Experimental results

composition, source, thermal conductivity [W/(m K)]
"ThO2 (listed density 9110 kg/m3, 2000 K)", experimental, 2.5
TaC (278 K), experimental, 14.2
"Bi (rhombohedral, 298 K)", experimental, 7.9
"NaCl (halite, approximate value for the rock-forming mineral)", experimental, 6.3
"Hf (alpha, hcp, 323 K)", experimental, 22.3
"Y2O3 (ceramic, approximate typical value, dense, fine-grained, 298 K)", experimental, 18
Ga (293 K), experimental, 34
Mo (300 K), experimental, 137.7
Ni3Al, experimental, 29
"KH2PO4 (along c, 312 K)", experimental, 1.21
"TaC0.99 (average value, 2500 K)", experimental, 44
"SiO2 (low quartz, in the basal plane, 298 K)", experimental, 6.2